Measured properties

formula & method & elastic constant C11 [GPa] \\
\hline
Ge (cubic) & experiment & 128.9 \\
Be3Al2Si6O18 (beryl, 298 K) & experiment & 304.2 \\
Th (280 K) & experiment & 75.6 \\
Mg1.8Fe0.2SiO4 (olivine, 1500 K) & experiment & 272 \\
Hf (hexagonal, 298 K) & experiment & 188.1 \\
Bi (298 K) & experiment & 62.8 \\
Ti (hexagonal, 623 K) & experiment & 144.2 \\
LiGaO2 (orthorhombic, point group mm2) & experiment & 140 \\